| Compound | Band gap (eV) |
|---|---|
| Mo2NiB2 | 0 |
| Mo3Ru | 0 |